Experimental results

## KBr (3p, relative to vacuum, charging corrected, for K)
Experimental results
core-level binding energy: 21.8 eV

## Mg (1s, relative to Fermi level, for Mg)
Experimental results
core-level binding energy: 1303.4 eV

## Ti0.37N0.41O0.21 (film, 1s, after sputter cleaning, C 1s reference 284.5 eV, for O)
Experimental results
core-level binding energy: 529.8 eV

## K (L3, for K)
Experimental results
core-level binding energy: 294 eV

## Bi2MoO6 (3d3/2, Mo6+, for Mo)
Experimental results
core-level binding energy: 235.4 eV

## Ta ((111) face, 4f7/2, bulk component, clean surface, for Ta)
Experimental results
core-level binding energy: 21.69 eV

## KBr (2p1/2, for K)
Experimental results
core-level binding energy: 296 eV

## In (3d, for In)
Experimental results
core-level binding energy: 451.8 eV

## ZrO2 (amorphous, film, Zr 3d, for Zr)
Experimental results
core-level binding energy: 182.4 eV

## P (1s, for P)
Experimental results
core-level binding energy: 2149 eV

## Ce (3p1/2, for Ce)
Experimental results
core-level binding energy: 1273 eV

## In2O3 (film, Sn 3d5/2, Sn2+ component, Sn-doped In2O3 film, for Sn)
Experimental results
core-level binding energy: 486.2 eV

## U (6p3/2, for U)
Experimental results
core-level binding energy: 17 eV

## Ba7Nb3.8Cr0.2MoO20.1 (hexagonal perovskite-related, 3d5/2, for Mo)
Experimental results
core-level binding energy: 232.5 eV

## Cu2S (chalcocite, 2p3/2, C 1s reference at 285.0 eV, for Cu)
Experimental results
core-level binding energy: 932.6 eV

## Mn (3p3/2, relative to Fermi level, for Mn)
Experimental results
core-level binding energy: 47.2 eV